Na3AlF6 (cryolite, natural mineral, specific gravity) | experimental | density 3 g/cm³
Tl3AsS3 (R3m, ellisite, X-ray density) | experimental | density 7.04 g/cm³